When (NH4)2HPO4 (listed as specific gravity) is measured, the density is 1.6 g/cm³. When K3AgSn3Se8 (tetragonal, calculated from X-ray cell) is measured, the density is 4.6 g/cm³. Researchers measured Os (P63/mmc, hcp, 293 K) and found that its density is 23 g/cm³. When Pb2Se2O7 (orthorhombic, X-ray density) is measured, the density is 6.5 g/cm³. When RbFe(SO4)2(H2O)12 (alum) is measured, the density is 1.9 g/cm³. When Ca3Si2O7 (Ima2, kilchoanite, from X-ray cell) is measured, the density is 3 g/cm³. When Ca(NO3)2(H2O)4 is measured, the density is 1.9 g/cm³. When Be3N2 (Ia-3, cubic D5_3) is measured, the density is 2.7 g/cm³. Researchers measured Mn42.5Ti42.5O15 (Fd-3m, Fe3W3C type (eta-carbide)) and found that its density is 6.1 g/cm³. When NaCa2Al4(CO3)4(OH)8Cl (P4/nmm, tunisite, measured specific gravity) is measured, the density is 2.5 g/cm³. When Nd (one of several solid forms) is measured, the density is 7 g/cm³. Researchers measured ZrTe5 (Cmcm, 298 K) and found that its density is 6.1 g/cm³. When PtF4 is measured, the density is 7.1 g/cm³. Researchers measured MgSiO3 (Pbca, orthoenstatite) and found that its density is 3.2 g/cm³. Researchers measured Cu5FeS4 (Pbca, bornite, orthorhombic, calculated from X-ray cell) and found that its density is 5.1 g/cm³. When SiO2 (amorphous, 294 K) is measured, the density is 2.2 g/cm³.